Measured properties

| compound | grain-boundary energy [J/m²], experimental |
|---|---|
| Au0.8Cu0.2 (polycrystal, average high-angle boundary, free energy, 1123 K) | 0.32 |
| Fe0.9951P0.0049 (polycrystal, γ, average high-angle boundary, free energy, 1623 K) | 0.6 |